Measured properties

[experimental] KI (calorimetric): Debye temperature = 130.1 K
[experimental] Fe2SiO4 (α (olivine), mean from high-temperature heat capacity, 350-700 K, calorimetric, 350 to 700 K): Debye temperature = 691 K
[experimental] Sc (limit T to 0 K, calorimetric): Debye temperature = 346 K
[experimental] Ba (mostly from very low temperature heat capacity, calorimetric): Debye temperature = 110 K
[experimental] Ba8Ni0.8Zn6.4Ge38.8 (clathrate, resistivity): Debye temperature = 300 K
[experimental] Kr (Fm-3m, fcc, low-temperature value): Debye temperature = 73 K
[experimental] Li (limit T to 0 K, calorimetric): Debye temperature = 344 K
[experimental] Zn: Debye temperature = 234 K